Laboratory data

C (powder, graphite, graphitized carbon black Sterling FTG, isosteric, zero coverage, for C4H10) by measurement -> heat of adsorption 8.1 kcal/mol
Pd ((110) face, initial, extrapolated to zero coverage, for CO) by measurement -> heat of adsorption 40 kcal/mol
Ta (film, initial heat, low coverage, evaporated film, for CO) by measurement -> heat of adsorption 134 kcal/mol
Pd ((100) face, low coverage, dissociative adsorption, for H2) by measurement -> heat of adsorption 21 kcal/mol
Mo ((100) face, initial heat, low coverage, for N2) by measurement -> heat of adsorption 87 kcal/mol
Fe (initial heat, per mole H2, for H2) by measurement -> heat of adsorption 32 kcal/mol
EuCl2 (physisorption, 20 to 80 C, approximate, nearly coverage independent, for HCl) by measurement -> heat of adsorption 4.5 kcal/mol